Reported measurements

Measurements on Cr (highest-purity specimen, 300 K) yield a thermal conductivity of 90 W/(m K).
Measurements on Cr (bulk, 300 K) yield a thermal conductivity of 93.7 W/(m K).
By experiment, one obtains for CuI (F-43m, sphalerite) a thermal conductivity of 1.68 W/(m K).
By experiment, one obtains for K8In8Sn38 (clathrate-I, 298 K) a thermal conductivity of 1.3 W/(m K).
By experiment, one obtains for InAs (500 K) a thermal conductivity of 15 W/(m K).
Measurements on Al (Fm-3m, fcc, 273 to 373 K) yield a thermal conductivity of 238 W/(m K).
Measurements on Ni (273 to 373 K) yield a thermal conductivity of 84 W/(m K).
Measurements on Al0.17Ga0.83N (film, cross-plane, 65 nm thick film, 773 K) yield a thermal conductivity of 7 W/(m K).
By experiment, one obtains for Y3Al5O12 (Nd-doped, about 1e20 per cm3) a thermal conductivity of 10.3 W/(m K).
By experiment, one obtains for Ge (173 K) a thermal conductivity of 105 W/(m K).
Measurements on ZrB2 (ceramic, pressureless sintered, bulk density 5.60 g/cm3, 298 K) yield a thermal conductivity of 56.5 W/(m K).
Measurements on Ti (100 K) yield a thermal conductivity of 30.5 W/(m K).
By experiment, one obtains for Hf (600 K) a thermal conductivity of 21 W/(m K).
Measurements on SiO2 (low quartz, orientation average, 298 K) yield a thermal conductivity of 7.5 W/(m K).
Measurements on Al2O3 (ceramic, hot pressed, 298 K) yield a thermal conductivity of 30 W/(m K).
By experiment, one obtains for H2 (solid, para + 0.5% ortho, 6 K) a thermal conductivity of 30 W/(m K).
By experiment, one obtains for C (graphite, pyrolytic graphite, along c, 1000 K) a thermal conductivity of 2.5 W/(m K).
Measurements on Ga2O3 (β, along [001], 298 K) yield a thermal conductivity of 15 W/(m K).
Measurements on Ti (solid) yield a thermal conductivity of 21.6 W/(m K).
Measurements on TiC (298 K) yield a thermal conductivity of 17.1 W/(m K).
Measurements on C (Fd-3m, diamond, natural isotope abundance, 298 K) yield a thermal conductivity of 2200 W/(m K).
Measurements on UO2 (300 K) yield a thermal conductivity of 7.9 W/(m K).
By experiment, one obtains for W (1500 K) a thermal conductivity of 100 W/(m K).
Measurements on Tl (373 K) yield a thermal conductivity of 44 W/(m K).